La0.7Sr0.3Mn0.5Cr0.5O3 by measurement -> Curie temperature 226 K
Bi2NiMnO6 by measurement -> Curie temperature 140 K